BaTiO3 (300 K) by measurement -> electron mobility 0.2 cm²/(V s)
ZnO (n-type, CVT-grown, annealed 1000 C in O2, peak mobility, Hall, 70 K) by measurement -> electron mobility 765 cm²/(V s)
Ge (low doping, low field, 298 K) by measurement -> electron mobility 3800 cm²/(V s)
GaN (film, 8e+17 carriers per cm³, n-type, undoped, as grown by MOCVD, Hall, 298 K) by measurement -> electron mobility 250 cm²/(V s)
GaAs (film, S-implanted annealed layer in Cr-doped substrate, sheet density 3.0e12 cm-2, 57 K) by measurement -> electron mobility 3400 cm²/(V s)
ZnSe (film, homoepitaxial LPE layer annealed in molten Zn, 1 ohm cm) by measurement -> electron mobility 100 cm²/(V s)
Zn2In4Sn3O14 (film, 4.3e+20 carriers per cm³, grown by MOCVD) by measurement -> electron mobility 33.2 cm²/(V s)
Sn (grey tin, purest material available, drift, 300 K) by measurement -> electron mobility 1400 cm²/(V s)